Reported measurements

Researchers measured GaN (film, 8e+16 carriers per cm³, isoelectronic In-doped, n-type, TMIn flow 7 umol/min, on sapphire, Hall) and found that its electron mobility is 264 cm²/(V s).

Researchers measured CdSnAs0.4P1.6 (1e+18 carriers per cm³, 300 K) and found that its electron mobility is 1500 cm²/(V s).